Laboratory data

NiFe2O4 (spinel) by measurement -> Curie temperature 580 °C
Zn0.27Fe2.73O4 (Fd-3m, powder, spinel, fine-grained, crystallites about 60 nm) by measurement -> Curie temperature 480 °C
Ni0.857Be0.143 (2.5 wt% Be, quenched solid solution before aging) by measurement -> Curie temperature 40 °C
CoFeNi (Fm-3m, polycrystal, fcc) by measurement -> Curie temperature 705 °C
Mg0.5Zn0.5Fe2O4 (ceramic) by measurement -> Curie temperature 120 °C
Fe0.93Al0.07 (3.5 wt% Al) by measurement -> Curie temperature 750 °C
LiFe5O8 by measurement -> Curie temperature 645 °C
Co0.78Cr0.22 (bulk alloy, approximate) by measurement -> Curie temperature 300 °C
Y2.3Ce0.7Fe4.2Al0.8O12 (film, garnet, approximate value, film on SiO2-coated GGG) by measurement -> Curie temperature 180 °C
MnFe2O4 (polycrystal) by measurement -> Curie temperature 300 °C
Fe5Si3 by measurement -> Curie temperature 120 °C
Li0.5Fe2Ga0.5O4 (quenched from 1200 °C) by measurement -> Curie temperature 410 °C